Reported measurements

Ti (bulk comparison sample, indentation modulus) was studied experimentally, and its Young's modulus equals 115.2 GPa.
Si3N4 (amorphous, film, LPCVD, 0.8 um film on Si, nanoindentation, 298 K) was studied experimentally, and its Young's modulus equals 283 GPa.
Ni (commercially pure nickel 200, hardened) was studied experimentally, and its Young's modulus equals 210 GPa.
Ir was studied experimentally, and its Young's modulus equals 510 GPa.
As measured, W is found to have a Young's modulus of 394 GPa.
As measured, Pb (298 K) is found to have a Young's modulus of 15.69 GPa.
Rb (298 K) was studied experimentally, and its Young's modulus equals 2.5 GPa.
As measured, Co (1273 K) is found to have a Young's modulus of 137.29 GPa.
As measured, Cu (polycrystal, hot-rolled plate, 99.9964% pure) is found to have a Young's modulus of 126 GPa.
Al (polycrystal, 873 K) was studied experimentally, and its Young's modulus equals 49 GPa.
As measured, Mo (Im-3m, bcc, average modulus) is found to have a Young's modulus of 324 GPa.
As measured, Ni (along [111], 298 K) is found to have a Young's modulus of 294 GPa.